Task: give the experimental result for Cr3O4 (298 K).
Answer: formation enthalpy -1417.5 kJ/mol

Q: What formation enthalpy has been measured for Ag2F?
A: -212 kJ/mol.

Q: What formation enthalpy has been measured for FeI2 (trigonal)?
A: -116 kJ/mol.

Task: give the experimental result for BeO.
Answer: formation enthalpy -575 kJ/mol

Task: give the experimental result for Fe2Al4Si5O18 (ferrocordierite, 298 K).
Answer: formation enthalpy -8471 kJ/mol

Task: give the experimental result for CaAl2SiO6 (C2/c, Ca-Tschermak clinopyroxene, 298 K).
Answer: formation enthalpy -3306 kJ/mol

Q: What formation enthalpy has been measured for VOCl (298 K)?
A: -602.5 kJ/mol.

Q: What formation enthalpy has been measured for SO3?
A: -452 kJ/mol.

Task: give the experimental result for BaCO3 (witherite, 298 K).
Answer: formation enthalpy -1219 kJ/mol

Task: give the experimental result for Cu41Sn11 (δ, nominal composition Cu0.80Sn0.20, 298 K).
Answer: formation enthalpy -296 kJ/mol

Q: What formation enthalpy has been measured for CuCl2 (298 K)?
A: -218 kJ/mol.

Q: What formation enthalpy has been measured for ThRu (orthorhombic, 298 K)?
A: -121.8 kJ/mol.